Values from experiment

When MgO is measured, the electronic permittivity is 2.95.
Researchers measured PbTe (rock-salt) and found that its electronic permittivity is 32.6.
When HgSb4S8 (livingstonite, 295 K) is measured, the electronic permittivity is 7.
Researchers measured Al0.2Ga0.8N (film, strained on GaN, in the basal plane) and found that its electronic permittivity is 4.77.
When Na0.97Ca0.03Al1.03Si2.97O8 (albite, at optical frequencies, natural mineral) is measured, the electronic permittivity is 2.33.
Researchers measured Pb0.76Sn0.24Te (9.8e+17 carriers per cm³, p-type, 80 K) and found that its electronic permittivity is 53.
Researchers measured Al2O3 (from n squared) and found that its electronic permittivity is 3.1.
When SrO (square of refractive index) is measured, the electronic permittivity is 3.3.
Researchers measured GaN (α, in the basal plane) and found that its electronic permittivity is 5.35.
Researchers measured CdTe and found that its electronic permittivity is 7.194.
When CuI (F-43m, zincblende) is measured, the electronic permittivity is 5.5.
Researchers measured GeSe (along a, 298 K) and found that its electronic permittivity is 18.7.
When NbO2 (I41/a, low-temperature tetragonal, along c, 298 K) is measured, the electronic permittivity is 7.4.
Researchers measured LiTaO3 (at 500 nm, square of index near 500 nm, not long-wavelength limit, along c) and found that its electronic permittivity is 4.75.
Researchers measured GaN and found that its electronic permittivity is 5.8.
Researchers measured Pb0.25Sn0.75Te (6.5e+20 carriers per cm³, p-type, 300 K) and found that its electronic permittivity is 35.5.
When KBr (from n squared) is measured, the electronic permittivity is 2.3.
When FeO (298 K) is measured, the electronic permittivity is 11.13.
Researchers measured CdTe (polished on pitch, 293 K) and found that its electronic permittivity is 7.3.
When KMnF3 (Pm-3m, cubic perovskite) is measured, the electronic permittivity is 2.1.
When CuI (zincblende) is measured, the electronic permittivity is 5.5.
When BaF2 (Fm-3m, fluorite, 298 K) is measured, the electronic permittivity is 2.17.
Researchers measured BaSnO3 (Pm-3m, cubic perovskite) and found that its electronic permittivity is 3.39.
Researchers measured LiNbO3 (in the basal plane, 300 K) and found that its electronic permittivity is 5.
Researchers measured GaAs (F-43m, zincblende, square of refractive index, 300 K) and found that its electronic permittivity is 10.9.
Researchers measured KI (at 5 K or lower, 5 K) and found that its electronic permittivity is 2.68.
Researchers measured Si (Fd-3m, diamond, 298 K) and found that its electronic permittivity is 11.9.
When InSb (table mostly at 300 K) is measured, the electronic permittivity is 15.6.
When MgO (two-oscillator Lorentz fit) is measured, the electronic permittivity is 3.01.
Researchers measured ZnS (cubic) and found that its electronic permittivity is 5.14.
When LiTaO3 (in the basal plane, 300 K) is measured, the electronic permittivity is 4.5.
Researchers measured CdS (P63mc, wurtzite, along c) and found that its electronic permittivity is 5.32.